Measured properties

Measurements on AlN yield a Young's modulus of 344.83 GPa.
Measurements on Zn (P63/mmc, polycrystal, hcp) yield a Young's modulus of 99.3 GPa.
By experiment, one obtains for Al10.4Cr10.4Ta10.4Ti10.4Zr10.4N48 (Fm-3m, film, NaCl type fcc, deposited at -100 V bias) a Young's modulus of 277 GPa.
By experiment, one obtains for Pd a Young's modulus of 117 GPa.
By experiment, one obtains for Sr (Fm-3m, fcc, annealed, 300 K) a Young's modulus of 15.7 GPa.
Measurements on ZnS (polycrystal, hot-pressed Irtran, 773 K) yield a Young's modulus of 73.8 GPa.
Measurements on Al2O3 (R-3c, alpha, sapphire, 1273 K) yield a Young's modulus of 300 GPa.
By experiment, one obtains for Cd (from measured elastic compliances, 1/s33, along c) a Young's modulus of 28.9 GPa.
Measurements on Ni (polycrystal, annealed, 99.92% Ni) yield a Young's modulus of 200 GPa.
Measurements on Si3N4 (ceramic, bearing-grade ceramic, sample A, bulk density 3.231 g/cm3) yield a Young's modulus of 304.6 GPa.
Measurements on ThO2 (ceramic) yield a Young's modulus of 229 GPa.
By experiment, one obtains for Cu (polycrystal, rolled and annealed foil, typical) a Young's modulus of 117 GPa.